{"formula": "Be2SiO4 (phenakite, mineral specific gravity)", "source": "lab-measured", "density [g/cm³]": 2.99}
{"formula": "BiOI (tetragonal, 298 K)", "source": "lab-measured", "density [g/cm³]": 7.92}
{"formula": "C (Fd-3m, diamond, specific gravity)", "source": "lab-measured", "density [g/cm³]": 3.5}
{"formula": "HgAl2Te4 (defect chalcopyrite, structure assignment uncertain)", "source": "lab-measured", "density [g/cm³]": 5.81}
{"formula": "GaCeS3", "source": "lab-measured", "density [g/cm³]": 3.97}
{"formula": "ZnI2 (R-3m, trigonal R-3m)", "source": "lab-measured", "density [g/cm³]": 4.736}
{"formula": "Au (cubic)", "source": "lab-measured", "density [g/cm³]": 19.3}
{"formula": "Si3N4 (ceramic, technical-grade ceramic, approximate guide value)", "source": "lab-measured", "density [g/cm³]": 3.2}
{"formula": "Tl2HgGeSe4 (tetragonal, calculated from X-ray cell)", "source": "lab-measured", "density [g/cm³]": 7.716}
{"formula": "PbFe4O7 (plumboferrite)", "source": "lab-measured", "density [g/cm³]": 6}
{"formula": "Zn8P12N24Se2 (cubic, calculated from X-ray cell)", "source": "lab-measured", "density [g/cm³]": 4.12}
{"formula": "MgHBO3 (C2221, szaibelyite, 293 K)", "source": "lab-measured", "density [g/cm³]": 2.65}
{"formula": "NiSeO4(H2O)6 (P41212, tetragonal)", "source": "lab-measured", "density [g/cm³]": 2.3336}
{"formula": "GdP", "source": "lab-measured", "density [g/cm³]": 6.668}
{"formula": "Mn3(PO4)2(H2O)3 (orthorhombic)", "source": "lab-measured", "density [g/cm³]": 3.102}
{"formula": "ThC", "source": "lab-measured", "density [g/cm³]": 10.64}
{"formula": "KBr (solid at melting point, 1003 K)", "source": "lab-measured", "density [g/cm³]": 2.473}
{"formula": "Tl2LiLuCl6 (1% Ce-doped)", "source": "lab-measured", "density [g/cm³]": 5.06}
{"formula": "Tb (given as specific gravity)", "source": "lab-measured", "density [g/cm³]": 8.33}
{"formula": "Ca9Zn4Sb9 (Pbam, Ca9Mn4Bi9 type)", "source": "lab-measured", "density [g/cm³]": 4.58}
{"formula": "CaUO2(CO3)2(H2O)5 (zellerite)", "source": "lab-measured", "density [g/cm³]": 3.25}
{"formula": "KHCO3 (kalicinite, specific gravity)", "source": "lab-measured", "density [g/cm³]": 2.16}
{"formula": "LiTiRhO4 (spinel)", "source": "lab-measured", "density [g/cm³]": 4.94}
{"formula": "Fe2SiO4 (Pnma, fayalite)", "source": "lab-measured", "density [g/cm³]": 4.41}
{"formula": "Rb3B2P3O11(OH)2 (monoclinic, calculated from X-ray cell)", "source": "lab-measured", "density [g/cm³]": 3.055}
{"formula": "Co84.4P15.6 (amorphous, electrodeposited foil)", "source": "lab-measured", "density [g/cm³]": 7.9}
{"formula": "Na2Pd(CN)4(H2O)3 (293 K)", "source": "lab-measured", "density [g/cm³]": 2.025}
{"formula": "Si3N4 (ceramic, pressureless sintered, 0.01% open porosity)", "source": "lab-measured", "density [g/cm³]": 3.2}
{"formula": "PrVO3 (perovskite, from unit-cell volume)", "source": "lab-measured", "density [g/cm³]": 6.759}
{"formula": "H2O (C2/c, ice V, data reduced to 1 atm, 110 K)", "source": "lab-measured", "density [g/cm³]": 1.23}
{"formula": "Pd2As (palladoarsenide)", "source": "lab-measured", "density [g/cm³]": 10.4}
{"formula": "LaOF (Fm-3m, CaF2 type, X-ray density from lattice constants)", "source": "lab-measured", "density [g/cm³]": 6}